In the laboratory, CaF2 (Fm-3m, fluorite, along [111]) shows a Young's modulus of 89.2 GPa.
In the laboratory, Ni (80 K) shows a Young's modulus of 238.5 GPa.
According to lab measurements, Ir (291 K) has a Young's modulus of 520 GPa.
According to lab measurements, Ge30Se70 (amorphous, 293 K) has a Young's modulus of 17.9 GPa.
According to lab measurements, Zr has a Young's modulus of 94.5 GPa.
According to lab measurements, ZrO2 (P21/c, baddeleyite) has a Young's modulus of 241 GPa.
In the laboratory, MgO (whiskers) shows a Young's modulus of 310.1 GPa.
According to lab measurements, MgO (ceramic, dense, fine-grained) has a Young's modulus of 276 GPa.
According to lab measurements, Ni (fcc, 298 K) has a Young's modulus of 200 GPa.
In the laboratory, Mo (polycrystal, wire, tensile modulus) shows a Young's modulus of 331 GPa.
In the laboratory, Ti (commercially pure, grade 2, 473 K) shows a Young's modulus of 97 GPa.
In the laboratory, As2S3 (amorphous) shows a Young's modulus of 15.861 GPa.
According to lab measurements, SiC (ceramic, extrapolated to zero porosity, 298 K) has a Young's modulus of 480 GPa.
According to lab measurements, Pt has a Young's modulus of 164.6 GPa.
In the laboratory, LiF shows a Young's modulus of 86.49 GPa.
In the laboratory, GaN (P63mc, wurtzite) shows a Young's modulus of 295 GPa.
In the laboratory, KBr (Fm-3m, polycrystal, NaCl structure, Voigt-Reuss-Hill average of single-crystal constants, 298 K) shows a Young's modulus of 20.1 GPa.
According to lab measurements, W has a Young's modulus of 395 GPa.
In the laboratory, SiO2 (amorphous) shows a Young's modulus of 72.1 GPa.
In the laboratory, In (in tension, 293 K) shows a Young's modulus of 12.74 GPa.
According to lab measurements, Si (film, polycrystalline, PolyMUMPS polysilicon, isotropic approximation) has a Young's modulus of 162 GPa.
According to lab measurements, Nd (hexagonal) has a Young's modulus of 38 GPa.
In the laboratory, H2O (polycrystal, ice, 268 K) shows a Young's modulus of 9.17 GPa.
In the laboratory, Ag (Fm-3m, fcc, 298 K) shows a Young's modulus of 76.2 GPa.